Researchers measured Hf11Nb33Ta34Ti11Zr11 (Im-3m, calorimetric) and found that its Debye temperature is 225 K.

Researchers measured Mo61Ru39 (σ, calorimetric) and found that its Debye temperature is 418 K.

Researchers measured Os (low-temperature limit, calorimetric) and found that its Debye temperature is 467 K.

Researchers measured In (limit T to 0 K, calorimetric) and found that its Debye temperature is 112 K.